Reported measurements

| formula | Debye temperature [K], lab-measured |
|---|---|
| Cd (from specific heat between 1/3 and 2/3 of theta, calorimetric) | 165 |
| W (Im-3m, bcc, 0 K) | 388 |
| UO2 (diffraction) | 377 |
| TiC | 841 |
| Bi (bulk value) | 116 |
| Ta (limit at 0 K, elastic) | 264 |
| KCl (from low-temperature T^3 heat capacity, calorimetric) | 231 |
| Ag (from elastic constants extrapolated to 0 K, elastic) | 218 |